BaTi0.6Fe0.4O3 (ceramic, Fe-doped BaTiO3, tetragonal) was studied experimentally, and its Curie temperature equals 800 K.
Ni71.6Al20.8Fe7.6 (Fm-3m, powder, disordered fcc (γ), disordered by ball milling) was studied experimentally, and its Curie temperature equals 320 K.